Laboratory data

When Pd (140 K) is measured, the elastic constant C12 is 175.58 GPa.